The forbidden gap is 0 eV for YFe₂SiC and 5.47 eV for C (diamond).